Values from experiment

According to lab measurements, Fe (α, paramagnetic, for Fe) has an activation energy of diffusion of 239.4 kJ/mol.
According to lab measurements, Pd (mean of literature data, for H) has an activation energy of diffusion of 22.4 kJ/mol.
According to lab measurements, Ag (for In, 553 to 838 K) has an activation energy of diffusion of 169 kJ/mol.
In the laboratory, Fe (γ, for Cu, 1378 to 1641 K) shows an activation energy of diffusion of 280 kJ/mol.
According to lab measurements, Zr (Im-3m, β (A2, cI2), for Zr, 1167 to 1476 K) has an activation energy of diffusion of 105.3 kJ/mol.
According to lab measurements, Cr0.51Fe0.49 (for Cr, 1223 to 1523 K) has an activation energy of diffusion of 294 kJ/mol.
According to lab measurements, Mg (for Cd, in the basal plane, 733 to 898 K) has an activation energy of diffusion of 133 kJ/mol.
According to lab measurements, Mg2SiO4 (forsterite, for O) has an activation energy of diffusion of 320 kJ/mol.
According to lab measurements, Al (for H) has an activation energy of diffusion of 54.8 kJ/mol.
According to lab measurements, AuCu3 (polycrystal, disordered, for Au, 823 to 1173 K) has an activation energy of diffusion of 159.9 kJ/mol.
In the laboratory, KCl (for Rb, 880 to 1040 K) shows an activation energy of diffusion of 195 kJ/mol.
According to lab measurements, Zr (Im-3m, polycrystal, β, for W, 1173 to 1523 K) has an activation energy of diffusion of 233.6 kJ/mol.
According to lab measurements, Fe3Al (Im-3m, A2, approximate composition, for Fe) has an activation energy of diffusion of 217 kJ/mol.
In the laboratory, Cr0.477Ni0.523 (polycrystal, for Cr, 1223 to 1473 K) shows an activation energy of diffusion of 284.2 kJ/mol.
In the laboratory, Fe0.903Cr0.097 (for Fe, 848 to 998 K) shows an activation energy of diffusion of 230.7 kJ/mol.
In the laboratory, Fe (α, paramagnetic state, magnetic term alpha=0.232, for Sn, 673 to 1163 K) shows an activation energy of diffusion of 190 kJ/mol.